Measured properties

By experiment, one obtains for CsF (298 K) a formation enthalpy of -553 kJ/mol.
By experiment, one obtains for HgF a formation enthalpy of -242 kJ/mol.
Measurements on Fe(OH)2 (P-3m1, CdI2 type, 298 K) yield a formation enthalpy of -568.2 kJ/mol.
Measurements on NaO2 (298 K) yield a formation enthalpy of -259 kJ/mol.
By experiment, one obtains for PbMoO4 (wulfenite, 298 K) a formation enthalpy of -1112 kJ/mol.
Measurements on VO (face-centred cubic, 298 K) yield a formation enthalpy of -431.8 kJ/mol.
By experiment, one obtains for ZrS2 (hexagonal, 298 K) a formation enthalpy of -577.4 kJ/mol.
Measurements on Ni(CN)2 (298 K) yield a formation enthalpy of 127.6 kJ/mol.
Measurements on KClO3 yield a formation enthalpy of -377.1 kJ/mol.
By experiment, one obtains for Ca3P2 a formation enthalpy of -494 kJ/mol.
By experiment, one obtains for PBr5 (relative to white phosphorus, 298 K) a formation enthalpy of -276 kJ/mol.
Measurements on MnSb (hexagonal, 298 K) yield a formation enthalpy of -27.2 kJ/mol.
Measurements on SbBr3 (orthorhombic, 293 K) yield a formation enthalpy of -260 kJ/mol.
Measurements on LuCl3 (C2/m, monoclinic AlCl3 type, 298 K) yield a formation enthalpy of -986 kJ/mol.
Measurements on SeCl4 (298 K) yield a formation enthalpy of -188.4 kJ/mol.
By experiment, one obtains for PrPt (298 K) a formation enthalpy of -206.9 kJ/mol.
By experiment, one obtains for LiH (7Li isotope, 298 K) a formation enthalpy of -90.64 kJ/mol.
By experiment, one obtains for HgS (red, 298 K) a formation enthalpy of -58.2 kJ/mol.
By experiment, one obtains for CoSe2 (from cell measurements at 343 to 431 K, 298.15 K) a formation enthalpy of -92.5 kJ/mol.
Measurements on KCl yield a formation enthalpy of -439 kJ/mol.
By experiment, one obtains for VO (298 K) a formation enthalpy of -410 kJ/mol.
Measurements on P (red V, relative to white phosphorus, 298.15 K) yield a formation enthalpy of -17.46 kJ/mol.
By experiment, one obtains for Ta2N (298 K) a formation enthalpy of -272.4 kJ/mol.
Measurements on MgSeO3 (amorphous, 298 K) yield a formation enthalpy of -892.22 kJ/mol.
By experiment, one obtains for Na3VO4 (cubic, 298 K) a formation enthalpy of -1841.4 kJ/mol.
By experiment, one obtains for PCl5 (298 K) a formation enthalpy of -443 kJ/mol.
By experiment, one obtains for Zn2SiO4 (298 K) a formation enthalpy of -1643.1 kJ/mol.
By experiment, one obtains for FeS (troilite) a formation enthalpy of -101 kJ/mol.
By experiment, one obtains for Hg2Cl2 a formation enthalpy of -262.1 kJ/mol.
By experiment, one obtains for FeO (wustite, 298 K) a formation enthalpy of -265.95 kJ/mol.
Measurements on MgH2 (298 K) yield a formation enthalpy of -76.1 kJ/mol.
Measurements on Na2Se (cubic, 298 K) yield a formation enthalpy of -343 kJ/mol.